Reported measurements

Task: give the experimental result for LiBr.
Answer: Schottky defect formation energy 38 kcal/mol

Task: give the experimental result for TlCl.
Answer: Schottky defect formation energy 30 kcal/mol